Experiments find that K0.4608Na0.4992Li0.04Nb0.85Ta0.15O3 (ceramic) has a ferroelectric Curie temperature of 354 °C.
Experiments find that Ca2B6O11(H2O)5 (colemanite) has a ferroelectric Curie temperature of -2.5 °C.